Laboratory data

By experiment, one obtains for BaF2 (given as specific gravity, 293 K) a density of 4.83 g/cm³.
Measurements on KHF2 yield a density of 2.37 g/cm³.
By experiment, one obtains for KCl (Fm-3m, sylvite) a density of 2 g/cm³.
By experiment, one obtains for Zn3(AsO4)2Zn(OH)2 (288 K) a density of 4.475 g/cm³.
Measurements on Be (grade O-30, 298 K) yield a density of 1.85 g/cm³.
By experiment, one obtains for LaBr3 a density of 5.07 g/cm³.
By experiment, one obtains for BaCo2Fe16O27 (W-type, X-ray density) a density of 5.31 g/cm³.
By experiment, one obtains for Ag2HgSnS4 (orthorhombic, calculated from lattice parameters) a density of 5.774 g/cm³.
Measurements on Ca2Al2FeOH(SiO4)3 (epidote) yield a density of 3.44 g/cm³.
Measurements on Mn3Li2ZnO8 (ordered spinel) yield a density of 4.5 g/cm³.
Measurements on (NH4)AlSi3O8 (buddingtonite, measured on natural mineral) yield a density of 2.32 g/cm³.
Measurements on Na6TiH2Si6O18 (kazakovite) yield a density of 2.84 g/cm³.